The forbidden gap of LiSn is 0 eV, as it is metallic. It takes about 2.38 eV to lift an electron across the forbidden gap of Li₂SnS₃.